[lab-measured] Bi4Ti3O12 (Fmmm): ferroelectric Curie temperature = 675 °C